Values from experiment

- ThSiTe (powder, tetragonal, directly measured): density (measured) 8 g/cm³
- CoSeO4(H2O)7 (monoclinic): density (measured) 2.1 g/cm³
- Ca7Ba6(CO3)13 (benstonite): density (measured) 3.6 g/cm³
- AgPb46As26Sb23S120 (polloneite, monoclinic, calculated from X-ray cell): density (measured) 5.8 g/cm³